LuAlO3 (perovskite, 0.10% Ce-doped) | experimental | density 8.4 g/cm³
TlTmTe2 (R-3m, α-NaFeO2 type) | experimental | density 7.58 g/cm³
ZrN (Fm-3m, B1) | experimental | density 7.3 g/cm³
Ga (A11, 293 K) | experimental | density 5.927 g/cm³
Cr2O3 | experimental | density 5.18 g/cm³
Ni0.7795Fe0.1489Cu0.0468Mo0.0248 | experimental | density 8.74 g/cm³
Zn4Si2O7(OH)2(H2O) (hemimorphite) | experimental | density 3.44 g/cm³
Mg3Si2O5(OH)4 (chrysotile, natural asbestos fibre) | experimental | density 2.5 g/cm³
Pu (δ′, tetragonal, 733 K) | experimental | density 16.01 g/cm³
YbCl2 (Pbca, SrI2 type, 298 K) | experimental | density 5.303 g/cm³
Be2SiO4 (phenakite, specific gravity) | experimental | density 2.95 g/cm³
CuFeS2 (chalcopyrite, X-ray density) | experimental | density 4.0878 g/cm³
Ge0.18As0.23Se0.59 (amorphous) | experimental | density 4.434 g/cm³
CaBe13 | experimental | density 1.904 g/cm³
MgSiO3 (293 K) | experimental | density 3.21 g/cm³
Na2SnS3 (α (low-temperature), monoclinic, experimental density) | experimental | density 3.39 g/cm³
ZnMoO4(H2O)2 | experimental | density 3.3 g/cm³
Ir (Fm-3m, fcc, 293.15 K) | experimental | density 22.56 g/cm³
Zn(OH)2 (sweetite, calculated from X-ray cell) | experimental | density 3.41 g/cm³
K2WO4(H2O)2 (monoclinic) | experimental | density 3.113 g/cm³
ZrN (Fm-3m, NaCl type, from lattice constant) | experimental | density 7.29 g/cm³
Ag0.50Er3GeS7 (hexagonal, calculated from X-ray cell) | experimental | density 5.97 g/cm³
Na0.5K0.5NbO3 (ceramic, hot pressed, 98.9% dense) | experimental | density 4.46 g/cm³
Y (Im-3m, β, bcc, high-temperature phase) | experimental | density 4.25 g/cm³